Measured properties

Task: give the experimental result for IrMn3 (Pm-3m, L12 (AuCu3 type), approximate).
Answer: resistivity 100 μΩ cm

Q: What resistivity has been measured for Sn (film, lowest reported thin-film value, 295 K)?
A: 10.4 μΩ cm.